Table 4. Band gap of some solids
Material	$E_g$ (eV)
Sc3NiC4	0
Ni3Mn	0
scandium nickel borocarbide (ScNi2B2C)	0
SrNi2Ge2	0